Reported measurements

As measured, GaAs (with Ge, GaAs's edge is higher) is found to have a size of the conduction band offset of 0.27 eV.

As measured, Ga0.51In0.49P (film, n-type single quantum well, MOCVD at 510 C, with GaAs, Ga0.51In0.49P's edge is higher) is found to have a size of the conduction band offset of 0.198 eV.

Al2O3 (film, ALD Al2O3, with GaN) was studied experimentally, and its size of the conduction band offset equals 2.2 eV.

Si (approximate, intrinsic barrier height, with SiO2, SiO2's edge is higher) was studied experimentally, and its size of the conduction band offset equals 3.15 eV.